For Ag2GeTe3, the gap is around 0.25 eV. AgSbS2 is a semiconductor whose gap is 1.72 eV.